Researchers measured Ca2Al3O6(OH)(H2O) and found that its unit cell is a = 12.43 Å, b = 12.81 Å, c = 8.86 Å. Researchers measured CeTe (Fm-3m, rocksalt) and found that its unit cell is a = 6.36 Å. When (NH4)3W2Cl9 (K7_1 type) is measured, the unit cell is a = 7.17 Å, c = 16.19 Å. When Ni2MnGa (14M martensite, pseudo-orthorhombic cell, nominal composition) is measured, the unit cell is a = 6.19 Å, b = 5.8 Å, c = 5.53 Å. Researchers measured Ni3Al (Pm-3m, powder, L1_2, annealed, 298 K) and found that its unit cell is a = 3.58 Å. When Ba(Fe0.67U0.33)O3 (Fm-3m, (NH4)3FeF6 structure, ordered perovskite) is measured, the unit cell is a = 8.23 Å. Researchers measured Pa (I4/mmm, α-Pa) and found that its unit cell is a = 3.92 Å, c = 3.24 Å. When Ho2Mg3(SiO4)3 (Ia-3d, garnet) is measured, the unit cell is a = 12.12 Å. Researchers measured (SnSe)3.45VSe2 (film, SnSe sublattice of misfit layer compound) and found that its unit cell is a = 5.99 Å. When Y3NbO7 (cubic cell) is measured, the unit cell is a = 5.25 Å. Researchers measured PdP0.67S1.33 (Pa-3, pyrite) and found that its unit cell is a = 5.84 Å. When PtBe12 (I4/mmm, ThMn12 type) is measured, the unit cell is a = 7.24 Å, c = 4.25 Å. When Pb9Sb10S23ClO0.5 (pillaite) is measured, the unit cell is c = 21.83 Å. Researchers measured ZrF4 (P42/m, α, tetragonal) and found that its unit cell is a = 7.9 Å, c = 7.72 Å. Researchers measured ReF7 (cubic, 298 K) and found that its unit cell is a = 6.26 Å. When CoBr2(H2O)2 (low-temperature monoclinic form, 77 K) is measured, the unit cell is a = 14.2 Å, b = 7.36 Å, c = 9.04 Å. When TbNi2Al3 (HoNi2.6Ga2.4 type) is measured, the unit cell is a = 8.93 Å, c = 3.97 Å. Researchers measured Rb2Pt(CN)4(H2O)1.5 and found that its unit cell is a = 12.69 Å, b = 12.81 Å, c = 13.64 Å. When Ag2MoO4 (Fd-3m, H1_1 (spinel type)) is measured, the unit cell is a = 9.28 Å. Researchers measured Pb18Ag15Sb47S96 (andorite IV (quatrandorite)) and found that its unit cell is a = 13.04 Å, b = 19.18 Å, c = 17.07 Å. Researchers measured Ca(Pr0.5Ta0.5)O3 (perovskite, monoclinic) and found that its unit cell is a = 4.06 Å, b = 4.05 Å, c = 4.06 Å. Researchers measured YCo2B2 (I4/mmm, 298 K) and found that its unit cell is a = 3.56 Å. When Fe3W3C (Fd-3m) is measured, the unit cell is a = 11.09 Å. When Pr2O2SO4 (powder, orthorhombic) is measured, the unit cell is b = 4.12 Å.